By experiment, one obtains for Ge (intrinsic, 77 K) a hole mobility of 4.2 m²/(V s).

Measurements on Ge (photoexcited holes under room-temperature background radiation, Cu-doped, donors 1.9e11, acceptors 2.7e13 cm-3, Hall, 8 K) yield a hole mobility of 108 m²/(V s).